Al (Fm-3m, fcc, listed as at melting point, for Al-Al) was studied experimentally, and its bond length equals 2.86 Å.